Values from experiment

As measured, AlB10 (orthorhombic, theoretical density) is found to have a density of 2.54 g/cm³. As measured, CuY3GeS7 (hexagonal, calculated from lattice parameters) is found to have a density of 4.314 g/cm³. As measured, PdHg (P4/mmm, potarite, tetragonal, from X-ray cell) is found to have a density of 15.09 g/cm³. As measured, Cs2S2 is found to have a density of 3.83 g/cm³. As measured, BPS4 (α, orthorhombic, calculated from measured lattice parameters) is found to have a density of 2.12 g/cm³. As measured, Cu4Fe5S8 (P222, haycockite, X-ray density) is found to have a density of 4.33 g/cm³. KAlSi2O6 (low leucite, tetragonal) was studied experimentally, and its density equals 2.5 g/cm³. As measured, NaCl (Fm-3m, halite, at STP) is found to have a density of 2.163 g/cm³. B (crystalline) was studied experimentally, and its density equals 2.48 g/cm³. As measured, AgBr (bromargyrite) is found to have a density of 6.4772 g/cm³. Cu2BaGeS4 (trigonal, calculated from X-ray cell) was studied experimentally, and its density equals 4.432 g/cm³. As measured, Al2(SO4)3(H2O)16 (alunogen, natural mineral) is found to have a density of 1.77 g/cm³. Mo (initial density of shock-test sample) was studied experimentally, and its density equals 10.206 g/cm³. Pd2Si was studied experimentally, and its density equals 9.589 g/cm³. (NH4)2PtI6 (298 K) was studied experimentally, and its density equals 4.61 g/cm³. As measured, Fe3Al2(SiO4)3 (almandine) is found to have a density of 4.18 g/cm³.